For cadmium phosphorus triselenide (Cd2P2Se6), the bandgap is 2.28 eV. Take the bandgap of CdSe0.4Te0.6 to be around 1.4 eV.